CsB3O5 is known to have a bandgap of 7.42 eV. Another example is Cs2Tl2Cl6, with a bandgap of about 2.5 eV.